formula & method & Néel temperature [K] \\
\hline
Eu (spiral along cube axis) & experiment & 90 \\
Rb2MnCl4 & experiment & 56 \\
GdAlO3 & experiment & 4 \\
Ni3B7O13Cl (boracite, approximate, tentative assignment of antiferromagnetic phase) & experiment & 25 \\
FeS (P-62c at room temperature, transforms to P6_3/mmc at 458 K) & experiment & 600 \\
Ca2Ru0.97Mn0.03O4 (zero applied current) & experiment & 125 \\
DyMn6Ge6 & experiment & 423 \\
NdPd2Ge (Pnma, Fe3C type) & experiment & 1.7 \\
CoCl2 (lambda peak from magnetic ordering) & experiment & 25 \\
Nd2S3 (α, ordering on one of two Nd sites) & experiment & 2.8 \\
CeCu2Ge2 (I4/mmm, ThCr2Si2 type) & experiment & 4.2 \\
EuTiO3 (perovskite) & experiment & 6 \\
KFeF3 (perovskite, approximate) & experiment & 120 \\
NiO (fcc Ni sublattice) & experiment & 525 \\
MnS (Fm-3m, α, rock-salt) & experiment & 154 \\
La2CuO4 & experiment & 340 \\